{"formula": "PuS (Fm-3m, NaCl type)", "source": "measured", "density [g/cm³]": 10.58}
{"formula": "K (5 K)", "source": "measured", "density [g/cm³]": 0.91}
{"formula": "V (bcc)", "source": "measured", "density [g/cm³]": 6.02}
{"formula": "PuF6 (orthorhombic)", "source": "measured", "density [g/cm³]": 5.081}